Reported measurements

When GaAs (1000 K) is measured, the linear thermal expansion coefficient is 7.19 10⁻⁶/K. When SiC (polycrystal, β, CVD, 99.4% dense, 0.05 um grains, 298 to 1523 K) is measured, the linear thermal expansion coefficient is 4.78 10⁻⁶/K. Researchers measured SiC (F-43m, 3C, 1500 to 2100 K) and found that its linear thermal expansion coefficient is 5.5 10⁻⁶/K. Researchers measured Cd (500 K) and found that its linear thermal expansion coefficient is 38.4 10⁻⁶/K.